compound & method & band gap [eV] \\
\hline
CdSe (295 K) & experiment & 1.8 \\
AgGaSe2 (I-42d, chalcopyrite, 300 K) & experiment & 1.8 \\
Ag0.5Pb1.75GeSe4 (cubic) & experiment & 1.5 \\
FeSi2 (Cmce, β, approximate value) & experiment & 0.7 \\
C (amorphous, film, sputtered carbon, 5% sp3) & experiment & 0.5 \\
MgSiN2 (orthorhombic, X-ray emission and absorption) & experiment & 5.6 \\
TlSbSe2 (P21, monoclinic) & experiment & 0.8 \\
AlN (P63mc, wurtzite, direct, 300 K) & experiment & 6.2 \\
Al2O3 (VUV reflectance, 1763 K) & experiment & 7.2 \\
Li2HgGeSe4 (orthorhombic) & experiment & 2.3 \\
InP (direct, 0 K) & experiment & 1.4 \\
GaSe (indirect) & experiment & 2.1 \\